Measured properties

## C15CdBr2.06 (stage 2 graphite intercalation compound, c-axis identity period (layer repeat))
Measured results
unit cell: c = 13.3 Å